Experimental results

In the laboratory, NbO2 (low-temperature phase (distorted rutile), polaron, in the basal plane, drift, 300 K) shows an electron mobility of 0.009 cm²/(V s). According to lab measurements, SnO2 (approximate) has an electron mobility of 240 cm²/(V s).